Experimental results

Q: What unit cell has been measured for Fe2C (P63/mmc, hexagonal, Mo2C type)?
A: a = 2.755 Å, c = 4.349 Å.